Cu2Se (fluorite type, cation positions deviate slightly from fluorite) | experimental | unit cell a = 5.84 Å